[experimental] Fe(PO3)3 (C form): monoclinic angle β = 98 °
[experimental] TiNb2O7: monoclinic angle β = 120 °
[experimental] Pu (monoclinic, 294 K): monoclinic angle β = 102 °
[experimental] Mg5Si2O8F2 (chondrodite, 298 K): monoclinic angle β = 109 °